compound	formation enthalpy (experimental) [kJ/mol]
SbBr3 (298 K)	-259
WI2	-4.1